Cu3As (at 500 nm, domeykite, approximate values) | experimental | reflectance 47.5 %
CuBiS2 (at 590 nm, emplectite, upper value of bireflectant pair, read from dispersion curve) | experimental | reflectance 42.1 %
Al (at 10600 nm) | experimental | reflectance 98 %
Ge (at 619.9 nm, derived from measured optical constants, 298 K) | experimental | reflectance 49.5 %
Pb4FeSb6S14 (jamesonite, white light (3050 K source), relative to pyrite 54.5%, mean over orientations, 298 K) | experimental | reflectance 38 %
FeS2 (Pa-3, pyrite, visible light) | experimental | reflectance 53 %
FeAsS (at 580 nm, arsenopyrite, along c) | experimental | reflectance 51.8 %
Cu (at 10000 nm, 25 deg incidence, bright metal surface, 298 K) | experimental | reflectance 98.2 %
Fe2TiO4 (ulvöspinel, visible light) | experimental | reflectance 16 %
Pt2FeNi (at 700 nm, tetragonal) | experimental | reflectance 62.8 %
Pt (at 546 nm, cubic) | experimental | reflectance 70.3 %
Mn7SiO12 (I41/acd, at 640 nm, braunite, R2, higher of two polarised values) | experimental | reflectance 19.8 %
Pb3Bi2S6 (at 622 nm, xilingolite, R2, higher of two polarised values) | experimental | reflectance 43.3 %
C (Fd-3m, at 10000 nm, diamond, natural diamond) | experimental | reflectance 16.68 %
Au (at 2000 nm, electrolytic gold, polished) | experimental | reflectance 96.8 %
Al (at 10000 nm, polished surface, 697 K) | experimental | reflectance 96 %
HgSe (F-43m, at 400 nm, tiemannite) | experimental | reflectance 33.4 %
Cu (approximate, visible light) | experimental | reflectance 81 %
Pt (film, at 650 nm, electrolytically deposited) | experimental | reflectance 66.5 %
Cu (at 10600 nm, polished mirror, 2.3 nm smoothness) | experimental | reflectance 99.2 %
PbTe (at 495.9 nm) | experimental | reflectance 61 %
MoS2 (at 540 nm, molybdenite, minimum) | experimental | reflectance 21 %
SrTiO3 (polycrystal, at 4e+06 nm) | experimental | reflectance 74 %
Ni (polished ore mineral, visible light, rounded) | experimental | reflectance 63 %